Reported measurements

- Fe2O3 (at 589 nm, haematite, least principal value): refractive index (measured) 2.94
- Mg3Ce2(NO3)12(H2O)24 (at 589 nm, in the basal plane): refractive index (measured) 1.5249
- Y2O3 (at 540 nm): refractive index (measured) 1.92
- Eu (at 488 nm): refractive index (measured) 1.02
- FeSiO3 (at 589 nm, orthoferrosilite, orthorhombic, biaxial crystal): refractive index (measured) 1.78
- TiO2 (P42/mnm, rutile, visible light, along c, 300 K): refractive index (measured) 2.89
- BaAl2Si2O8 (C2/c, at 589 nm, celsian, least principal value): refractive index (measured) 1.593
- PbMoO4 (in the basal plane): refractive index (measured) 2.386
- AgGaS2 (at 633 nm, along c): refractive index (measured) 2.505
- InP (approximate, for 1300-1600 nm): refractive index (measured) 3.2
- Bi12GeO20 (at 510 nm, body-centred cubic, 298 K): refractive index (measured) 2.55
- Zn2Mn4O8(H2O) (I41/amd, at 589 nm, hydrohetaerolite, along c): refractive index (measured) 2.1